Laboratory data

## BaO2 (at 589 nm, greatest principal value)
Measured results
refractive index: 1.85

## LiNbO3 (R3c, at 420 nm, along c, 298 K)
Measured results
refractive index: 2.3038

## MgGa2O4 (at 1544 nm, spinel, doped with 0.143 at.% Ni)
Measured results
refractive index: 1.85

## CsF (at 589 nm, six-coordinate)
Measured results
refractive index: 1.478